Reported measurements

formula	activation energy of diffusion (lab-measured) [kJ/mol]
CaCO3 (R-3c, calcite, in CO2, for C, 823 to 1023 K)	368.2
Fe (Im-3m, α, bcc, ferromagnetic range, for Co)	260.4
Fe (Fm-3m, γ, for O)	168.9
Mg (hcp, self-diffusion, for Mg, along c)	134
Fe (ferrite (α), ferromagnetic iron, for Mn, 973 to 1033 K)	233.25
V (Im-3m, bcc, for C)	116
Fe (Fm-3m, fcc, interstitial solute, for C)	144.2
Al2O3 (volume diffusion, extrinsic, for Cr)	306
Ag (for H, 947 to 1123 K)	30.11
Fe0.904Ni0.096 (for Fe, 1173 to 1473 K)	217.7
Mg2SiO4 (Pnma, olivine, for Si)	375
Fe0.936Si0.064 (for Fe, 1013 to 1373 K)	238